Experiment gives URhAl (P-62m, Fe2P type, along a) a unit cell of a = 6.96 Å.
Experiments find that Na2SnF6 (Na2SnF6 type) has a unit cell of a = 5.06 Å, b = 5.06 Å, c = 11.31 Å.
Experiment gives K2Pb2O3 (I213, cubic) a unit cell of a = 8.42 Å.
Experiment gives Mn4Si7 (P-4c2, 298 K) a unit cell of a = 5.53 Å.